Laboratory data

In the laboratory, As4S4 (high-temperature monoclinic) shows a unit cell of a = 9.957 Å, b = 9.335 Å, c = 8.889 Å.
In the laboratory, ZnS (P63mc, wurtzite) shows a unit cell of a = 3.85 Å, c = 6.29 Å.
In the laboratory, ThO2 (Fm-3m, fluorite) shows a unit cell of a = 5.604 Å.
According to lab measurements, LiNbO3 (R3c, powder, LiNbO3 type, annealed at 800 C, 206 nm grains) has a unit cell of a = 5.152 Å, c = 13.834 Å.
In the laboratory, RbLa2Ti2TaO10 (P4/mmm, Dion-Jacobson) shows a unit cell of a = 3.834 Å, c = 15.278 Å.
In the laboratory, TlFe4Sb12 (Im-3, filled skutterudite) shows a unit cell of a = 9.197 Å.
In the laboratory, NaH shows a unit cell of a = 4.879 Å.
According to lab measurements, LiAlSi2O6(H2O) (bikitaite) has a unit cell of a = 8.613 Å, b = 4.962 Å, c = 7.6 Å.
In the laboratory, Yb (Im-3m, γ, bcc, above 795 C) shows a unit cell of a = 4.44 Å.
According to lab measurements, CsMnF3 (Pm-3m, cubic perovskite (CsMnF3 II), high-pressure phase quenched to ambient conditions) has a unit cell of a = 4.328 Å.
According to lab measurements, Pb0.7La0.3Ti0.925O3 (ceramic, cubic perovskite) has a unit cell of a = 3.944 Å.
According to lab measurements, LaB5.86 (composition from chemical analysis) has a unit cell of a = 4.158 Å.